Laboratory data

## LaMn6Al6 (R-3m, Th2Zn17 type)
Measured results
Néel temperature: 4 K

## MnAlF5 (Ama2)
Measured results
Néel temperature: 2.35 K

## Tm (approximate, fields below 27 kOe)
Measured results
Néel temperature: 55 K

## TmRh4B4 (approximate)
Measured results
Néel temperature: 0.4 K

## CeAl2 (modulated magnetic ordering)
Measured results
Néel temperature: 3.85 K

## Sm2Ir2O7 (Fd-3m, pyrochlore, coincides with metal-insulator transition)
Measured results
Néel temperature: 117 K

## GdVO4 (from critical power-law fit)
Measured results
Néel temperature: 2.427 K

## Mn1.04Pt0.96
Measured results
Néel temperature: 885 K